Table 2. Forbidden gap of some solids
Material	$E_g$ (eV)
K2CdSnS4	2.2
KEuGeS4	1.71
KY(WO4)2	4.3
K2CsSb	1.0
Hg4K	0
K4GeSe4	2.46